Ca70Mg30 (amorphous) | measured | resistivity 44 μΩ cm
Mo (bulk) | measured | resistivity 5.2 μΩ cm